[lab-measured] Er0.86Gd0.14Al2 (Fd-3m, MgCu2 type, Debye fit above the Curie point, corrected for 5 at.% oxide, calorimetric): Debye temperature = 330 K
[lab-measured] Au (from low-temperature heat capacity, calorimetric): Debye temperature = 165 K
[lab-measured] Ag (best overall fit to heat capacity data, calorimetric): Debye temperature = 225 K
[lab-measured] In (I4/mmm, body-centered tetragonal): Debye temperature = 121.8 K
[lab-measured] Al (effective value at T, electronic specific heat not subtracted, calorimetric, 20 K): Debye temperature = 412 K
[lab-measured] La1.85Sr0.15CuO4: Debye temperature = 440 K
[lab-measured] Al (cubic, elastic, 0 K): Debye temperature = 430.56 K
[lab-measured] Fe (fit to heat capacity over a wide temperature range, pre-1926 data, calorimetric): Debye temperature = 453 K
[lab-measured] Al (elastic): Debye temperature = 428.4 K
[lab-measured] UO2 (elastic): Debye temperature = 385 K
[lab-measured] Cr (calorimetric): Debye temperature = 460 K
[lab-measured] Y (calorimetric, 293 K): Debye temperature = 220 K
[lab-measured] C (Fd-3m, diamond, calorimetric): Debye temperature = 1940 K
[lab-measured] Sc (P63/mmc, hcp): Debye temperature = 360 K
[lab-measured] Kr (Fm-3m, fcc, 0 K): Debye temperature = 71.9 K
[lab-measured] NaI (Fm-3m, NaCl structure, from elastic constants, zero pressure, elastic): Debye temperature = 156.1 K
[lab-measured] Se (amorphous, vitreous): Debye temperature = 90 K
[lab-measured] TaS2 (1T, quenched; from T^3 term, counting one atom per mole, calorimetric): Debye temperature = 172 K
[lab-measured] AlAs: Debye temperature = 416 K
[lab-measured] Ge (fit at T near theta/2, calorimetric): Debye temperature = 370 K
[lab-measured] FeTi (Pm-3m, CsCl type, Mossbauer lattice temperature from 78-295 K slope, bare Fe atom mass assumed): Debye temperature = 529 K
[lab-measured] KI (Fm-3m, rock salt, from Hill average velocities, elastic, 295 K): Debye temperature = 129.9 K
[lab-measured] ZnGeP2 (tetragonal): Debye temperature = 428 K
[lab-measured] CuInS2 (I-42d, chalcopyrite): Debye temperature = 264 K